- Zn0.96Fe0.04O (powder, room-temperature ferromagnetism, solid-state reaction sample, 298 K): magnetic order (measured) ferromagnetic
- LaCo4B: magnetic order (measured) ferromagnetic
- BaFeO3 (cubic perovskite, spin spiral): magnetic order (measured) antiferromagnetic
- YBa2Fe3O8 (P4/mmm, G-type): magnetic order (measured) antiferromagnetic
- MnPS3 (two-dimensional flakes): magnetic order (measured) antiferromagnetic
- Nd5Co21B4: magnetic order (measured) ferromagnetic
- PuAsSe (P4/nmm, ZrSiS type): magnetic order (measured) ferromagnetic
- MnS (powder, γ, 4.2 K): magnetic order (measured) antiferromagnetic
- Dy (planar ferromagnet, low-temperature phase): magnetic order (measured) ferromagnetic
- CrTe3 (monolayer, MBE-grown): magnetic order (measured) antiferromagnetic
- Fe2O3 (R-3c, hematite, corundum, weak parasitic ferromagnetism; spin canting only above Morin transition): magnetic order (measured) antiferromagnetic
- Fe2.27Al0.73O4 (Fd-3m, spinel, Néel P-type): magnetic order (measured) ferrimagnetic
- La0.79Ca0.21MnO3 (specimen with more doped holes): magnetic order (measured) ferromagnetic
- CuCr2Se4: magnetic order (measured) ferromagnetic
- CrBr3 (R-3, BiI3 type): magnetic order (measured) ferromagnetic
- SrFe12O19 (hexaferrite): magnetic order (measured) ferrimagnetic